composition, source, unit cell
"LaNiO3 (pseudocubic perovskite, pseudocubic cell, approximate)", experimental, a = 3.84 Å
"Nb2Fe4O9 (P-3c1, Nb2Mn4O9 type)", experimental, "a = 5.233 Å, c = 14.236 Å"
"Mg2TiO4 (Fd-3m, powder, qandilite, average of database entries, 298 K)", experimental, a = 8.444 Å
BaSO4 (barite), experimental, "a = 7.157 Å, b = 8.884 Å, c = 5.457 Å"
"Ba(Mn0.5U0.5)O3 (perovskite, (NH4)3FeF6 type)", experimental, a = 8.52 Å
"La2Si2O7 (powder, type G (pseudo-orthorhombic, P21/n))", experimental, "a = 5.409 Å, b = 8.794 Å, c = 13.201 Å"
YGe (CrB type), experimental, "a = 4.262 Å, b = 10.694 Å, c = 3.941 Å"
"C (P63/mmc, graphite, undoped, well-annealed natural graphite)", experimental, "a = 2.461 Å, c = 6.709 Å"
"Ni3P (I-4, schreibersite-type tetragonal, 298 K)", experimental, "a = 8.951 Å, c = 4.386 Å"
"Ca(OH)2 (powder, hexagonal, phase in biochar gasified at 700 C)", experimental, "a = 3.593 Å, c = 4.918 Å"
Cr(NH3)6HgCl5 (Fd-3c), experimental, a = 22.653 Å
"HgI2 (yellow, HgBr2 type, orthorhombic)", experimental, c = 13.76 Å
"Ag3Ga (P63/mmc, A3)", experimental, "a = 2.887 Å, c = 4.675 Å"
"Be3P2 (I41/acd, tetragonal)", experimental, "a = 10.22 Å, c = 20.39 Å"
"Bi1.05NbSe3.0 (misfit layered crystal, EDX composition)", experimental, c = 24.18 Å
Cu2MnSnSe4 (tetragonal), experimental, c = 11.371 Å
"Cu2Te (P6/mmm, hexagonal)", experimental, "a = 4.23 Å, c = 7.27 Å"
"Na3.41Eu2.59AlSb4 (hexagonal, 200 K)", experimental, "a = 10.127 Å, c = 7.845 Å"
"Mg3Al2(SiO4)3 (Ia-3d, garnet, synthetic, anhydrous)", experimental, a = 11.454 Å
NaSeH (B22), experimental, "a = 4.66 Å, c = 9.54 Å"
YH3 (P63/mmc), experimental, "a = 3.67 Å, c = 6.62 Å"
"BaWO4 (I41/a, scheelite)", experimental, "a = 5.612 Å, c = 12.706 Å"
"Ag8GeS6 (α, orthorhombic)", experimental, a = 15.162 Å
(H5O2)Fe(H2O)2(SO4)2 (rhomboclase), experimental, "a = 9.724 Å, b = 18.333 Å, c = 5.421 Å"
NaIO4 (tetragonal), experimental, "a = 5.331 Å, c = 11.954 Å"
"Lu2O3 (Ia-3, D5_3 (bixbyite type))", experimental, a = 10.39 Å
Cs2NaBi(NO2)6 (J2_1 or related), experimental, a = 11.17 Å
"Ce (cF4, 298 K)", experimental, a = 5.161 Å
"PbPr2Se4 (I-43d, Th3P4 type)", experimental, a = 8.996 Å
H3Na(HCO3)(BO3)(H2O)2 (qilianshanite), experimental, "a = 16.119 Å, b = 6.928 Å, c = 6.73 Å"
"RhAsSe (pyrite-type derivative, 298 K)", experimental, a = 5.934 Å
Tl2Zn(H2O)6(SeO4)2, experimental, "a = 9.383 Å, b = 12.612 Å, c = 6.317 Å"